Measured properties

compound & method & density [g/cm³] \\
\hline
SrBr2(H2O)6 (P-3) & experiment & 2.358 \\
Fe (given as specific gravity, 293 K) & experiment & 7.874 \\
FeI2 (CdI2 type) & experiment & 5.32 \\
TlGaSe2 & experiment & 6.4 \\
GdB66 (cubic) & experiment & 2.68 \\
Ag3CuS2 (I41/amd, jalpaite, measured density) & experiment & 6.82 \\
(K0.88Na0.07Ca0.03)Fe2.4Ti0.22Mg0.12Mn0.05Al0.09Al1.2Si2.8O10(OH)1.4F0.22Cl0.05 (C2/m, annite 1M, from X-ray cell) & experiment & 3.215 \\
Pb5Sb4S11 (α, boulangerite, monoclinic) & experiment & 6.21 \\
CdI2 (α (C6)) & experiment & 5.67 \\
Pb (293 K) & experiment & 11.34 \\
Po (cubic, 293 K) & experiment & 9.2 \\
Ca3V8O22(H2O)15 (I41/amd, sherwoodite) & experiment & 2.8 \\
Pb2Sb2S5 (orthorhombic, calculated from lattice parameters) & experiment & 5.95 \\
LiF (295.4 K) & experiment & 2.64 \\
Sm (298 K) & experiment & 7.522 \\
Cu5LuS4 (hexagonal Cu5RTe4 type) & experiment & 5.77 \\
KCa4Si8O20F(H2O)8 (apophyllite) & experiment & 2.3 \\
CuSCN (Pbca, orthorhombic) & experiment & 2.98 \\
AgTlPbAs2S5 (hatchite, triclinic, calculated from X-ray cell) & experiment & 5.8 \\
Ta2O5 & experiment & 7.8 \\
NaMg3Al6(BO3)3Si6O18(OH)4 (dravite) & experiment & 3.06 \\
DyCl3(H2O)6 & experiment & 2.525 \\
BaCl2 (listed as specific gravity) & experiment & 3.856 \\
ZrO2 (powder, 298 K) & experiment & 5.68 \\
Th6Si11 (α, tetragonal, theoretical (X-ray) density) & experiment & 7.89 \\
HPb4Cu4Si4O12(HCO3)4(OH)4Cl (I4/m, ashburtonite, from X-ray cell) & experiment & 4.69 \\
Y3Fe5O12 (298 K) & experiment & 5.17 \\
K3Na(UO2)(CO3)3(H2O) (P-62c, grimselite) & experiment & 3.27 \\
K4Fe(CN)6(H2O)3 (C2/c, monoclinic) & experiment & 1.85 \\
TiAl3 (tetragonal) & experiment & 3.35 \\
CaSO4 (CaSO4 II (anhydrite)) & experiment & 2.96 \\
NbSi2 & experiment & 5.659 \\